compound, source, magnetic order
"CeAu2Si2 (I4/mmm, polycrystal, ThCr2Si2 type)", experimental, antiferromagnetic